Experimental results

composition	Curie-Weiss temperature (measured) [K]
Eu4Au (amorphous, splat-cooled foil, high-temperature Curie-Weiss fit)	115
NdAu2Si2	-6.1
DyBa2Cu3O7 (oxygen deficiency delta unspecified; Curie-Weiss fit)	-27
Pb(Fe0.5Nb0.5)O3 (polycrystal, perovskite, Curie-Weiss fit above 155 K)	-118
CeCuSn (P63/mmc, CaIn2 type, fit between 40 and 300 K)	5
NdPt4Ge12 (filled skutterudite, 4f part, Curie-Weiss fit above 100 K)	-31.1
TbFe6Ge6	5
EuTe (Fm-3m, NaCl type)	-6
Ca3Co1.8Bi0.2O6 (R-3c, polycrystal, rhombohedral)	31
GdMn0.9Fe0.1O3 (Pnma, polycrystal, orthorhombic perovskite)	-22.1
NiCl2 (fit above 220 K)	94
KCrF3	2.7
Pr0.71Ca0.29MnO3 (fit to high-temperature paramagnetic data)	105
UPd2Si2 (I4/mmm, ThCr2Si2 type)	-10
CsFeF3 (6H)	-100
Eu0.922Gd0.078O	136